- Be2BO3(OH) (at 589 nm, hambergite, orthorhombic, biaxial crystal): refractive index (lab-measured) 1.5873
- MnSiO3 (at 589 nm, rhodonite, natural mineral, Pajsberg, may contain Ca, middle principal value): refractive index (lab-measured) 1.725
- CsI (at 1200 nm, 293 K): refractive index (lab-measured) 1.753
- K2MnF5(H2O) (P21/m, at 620 nm, greatest principal value): refractive index (lab-measured) 1.424
- CsI (at 44050 nm, 297 K): refractive index (lab-measured) 1.6635
- Pr2(SO4)3(H2O)8 (at 589 nm, greatest principal value): refractive index (lab-measured) 1.5592
- TiO2 (I41/amd, at 607 nm, anatase, in the basal plane, 298 K): refractive index (lab-measured) 2.5498
- Zn2Fe(PO4)2(H2O)4 (at 589 nm, phosphophyllite, least principal value): refractive index (lab-measured) 1.595
- RbH2PO4 (at 694 nm, in the basal plane, 293 K): refractive index (lab-measured) 1.5
- CsBH4 (Fm-3m, face-centred cubic): refractive index (lab-measured) 1.498
- CaF2 (cubic, Eu-doped): refractive index (lab-measured) 1.43
- Ca(OH)2 (at 589 nm, hexagonal, in the basal plane, 298 K): refractive index (lab-measured) 1.574
- Fe2SiO4 (at 589 nm, fayalite, least principal value): refractive index (lab-measured) 1.835
- CuCl (at 671 nm, 298 K): refractive index (lab-measured) 1.933
- ZnF2 (P42/mnm, rutile): refractive index (lab-measured) 1.497
- Mg3Mn3B2O10 (at 589 nm, pinakiolite, greatest principal value): refractive index (lab-measured) 2.065